Experimental results

[measured] Ti (β, extrapolated to zero solute concentration, for Sn, 1523 K): diffusion coefficient = 5.8e-09 cm²/s
[measured] HgSe (interdiffusion, chalcogen saturated, extrapolated to pure compound, for Te, 723 K): diffusion coefficient = 3e-11 cm²/s
[measured] Fe (austenite, 3 at% C, for C, 1121 K): diffusion coefficient = 4.7e-08 cm²/s
[measured] Zr (α, for Zn, 1099 K): diffusion coefficient = 2.8e-11 cm²/s
[measured] CoO (polycrystal, tracer diffusion, 90-95% dense, for Co, 1783 K): diffusion coefficient = 1.06e-07 cm²/s
[measured] Fe2O3 (frozen-in disorder, for Rn, 293 K): diffusion coefficient = 7.5e-16 cm²/s
[measured] Ge (implanted, dose 1e12-1e13 cm-2, uncapped, for Sb, 873 K): diffusion coefficient = 1.8e-13 cm²/s
[measured] Al2O3 (ruby, doped with 0.5 mass% Cr, for Fe, 1623 K): diffusion coefficient = 5.17e-13 cm²/s
[measured] PbSe (film, epitaxial film, atomic hydrogen, for H, 344 K): diffusion coefficient = 1e-13 cm²/s
[measured] Au (chemical diffusion, initial 17.1 at% Pd, for Pd, 1243 K): diffusion coefficient = 3.2e-10 cm²/s
[measured] Ge (approximate, for Mg, 1173 K): diffusion coefficient = 8e-09 cm²/s
[measured] Pb (self-diffusion, for Pb, 595.6 K): diffusion coefficient = 4.09e-10 cm²/s